Experiments find that Pb10(SO4)3(GeO4)3F2 (P63/m, apatite) has a unit cell of a = 10.032 Å, c = 7.45 Å.
Experiments find that ZnF2(Pb5(CrO4)3SiO4)2 (hemihedrite) has a unit cell of a = 9.497 Å, b = 11.443 Å, c = 10.841 Å.